Reported measurements

As measured, Ni2Mn1.372Fe0.02In0.608 (powder, 10M martensite, in mixture with 14M, derived from 2M cell, 298 K) is found to have a monoclinic angle β of 92 °.

As measured, MnGa (monoclinic) is found to have a monoclinic angle β of 110 °.

As measured, XeF3SbF6 is found to have a monoclinic angle β of 103 °.

As measured, KMg3AlSi3O10(OH)2 (phlogopite) is found to have a monoclinic angle β of 100 °.

Pb2(TeO3)(SO4) (adanite, monoclinic) was studied experimentally, and its monoclinic angle β equals 112 °.

FeSiO3 (clinoferrosilite) was studied experimentally, and its monoclinic angle β equals 108 °.

As measured, Cs2NaVO4 is found to have a monoclinic angle β of 93 °.

As measured, NiBr2(H2O)2 (monoclinic) is found to have a monoclinic angle β of 93 °.